Er (sublimation enthalpy to atoms at 298 K, 298 K) by measurement -> cohesive energy 317.1 kJ/mol
C (Fd-3m, diamond) by measurement -> cohesive energy 700 kJ/mol
Pt (standard enthalpy of atomization at 25 C, most stable form, 298 K) by measurement -> cohesive energy 564 kJ/mol
U (standard atomisation enthalpy at 298 K, 298.15 K) by measurement -> cohesive energy 523 kJ/mol
Mo (0 K) by measurement -> cohesive energy 656 kJ/mol
Er (enthalpy of atomisation at 298.15 K, 298.15 K) by measurement -> cohesive energy 317.1 kJ/mol
S (rhombic, standard enthalpy of atomization, not 0 K) by measurement -> cohesive energy 276.98 kJ/mol
Cs (standard enthalpy of atomisation at 298.15 K, 298 K) by measurement -> cohesive energy 76.5 kJ/mol
Mn (atomization enthalpy at 298 K, 298 K) by measurement -> cohesive energy 283.3 kJ/mol
Y (sublimation enthalpy to monatomic gas at 298 K, 298 K) by measurement -> cohesive energy 421.3 kJ/mol
Eu (bcc, heat of sublimation, 298 K) by measurement -> cohesive energy 175.8 kJ/mol
Tb (standard enthalpy of atomisation) by measurement -> cohesive energy 388.7 kJ/mol
Cr (enthalpy of atomisation at 298 K, 298 K) by measurement -> cohesive energy 397.1 kJ/mol
Mg (standard atomisation enthalpy at 298 K, 298.15 K) by measurement -> cohesive energy 150.6 kJ/mol
Ho (0 K) by measurement -> cohesive energy 302 kJ/mol
Li by measurement -> cohesive energy 159.3 kJ/mol